formula	reflectance (experimental) [%]
CaMnSiO4 (at 589 nm, glaucochroite, minimum over orientations)	6.8
Si (at 693 nm)	33.7
Sb2S3 (at 470 nm, stibnite, greatest principal value)	50.4
Ni (at 200 nm, polished metal)	45
Pb5Sb4S11 (P21/c, at 700 nm, boulangerite, R1, polarised)	35
CuS (P63/mmc, at 656 nm, covellite, along c)	21.8
CuSbS2 (Pnma, at 400 nm, chalcostibite, R1, natural mineral)	37.4
FeS2 (marcasite, white light, natural mineral, mean value)	52.2
Cu9S5 (at 470 nm, digenite)	27.2
K3Na(SO4)2 (at 22000 nm, along c)	3.6
Au (at 514 nm)	64
TlI (at 94000 nm, residual-ray band)	6.9
NaCl (at 5000 nm)	4.2
PdHg (P4/mmm, at 580 nm, potarite)	62.4
Al (film, at 600 nm, evaporated on glass, 293 K)	90
Cu1.96S (djurleite, in air, visible light, rounded)	30